Laboratory data

Task: give the experimental result for Rh (Fm-3m, cubic close packed).
Answer: melting point 1965 °C

Q: What melting point has been measured for TiAl?
A: 1480 °C.